In the laboratory, Ge (undoped, 300 K) shows a hole mobility of 1900 cm²/(V s). According to lab measurements, PbSe has a hole mobility of 640 cm²/(V s). In the laboratory, HgI2 (literature best value) shows a hole mobility of 4 cm²/(V s). In the laboratory, Si (film, 5.6e+15 carriers per cm³, p-type, 1.5 um (111) heteroepitaxial film on spinel, as deposited, Hall) shows a hole mobility of 335 cm²/(V s).